CsZnPrTe3 and Sr2ZnGe2OS6 have band gaps of 2.12 and 3.3 eV, respectively.